Experimental results

formula & method & thermal conductivity [W/(m K)] \\
\hline
YAlO3 (along a, 202 K) & experiment & 20.3 \\
Al (welding data) & experiment & 229 \\
Ni (approximate, rounded value) & experiment & 84 \\
C (graphite, Acheson (artificial) graphite, 973 K) & experiment & 93.5 \\
BN (ceramic, hexagonal, hot-pressed, parallel to pressing, 973 K) & experiment & 13.4 \\
ThO2 (sample density 9.11 g/cm3, 600 K) & experiment & 6.58 \\
ZnO & experiment & 100 \\
Ge0.84Mn0.1Sb0.06Te (lattice part, nominal composition, 298 K) & experiment & 1.05 \\
Al2O3 (300 K) & experiment & 40 \\
Yb0.29Co4Sb12 (Im-3, 6e+20 carriers per cm³, filled skutterudite, n-type, total, 300 K) & experiment & 3.6 \\
TiS (α) & experiment & 4.81 \\
HfC (Fm-3m, ceramic, rock salt, 1273 K) & experiment & 25 \\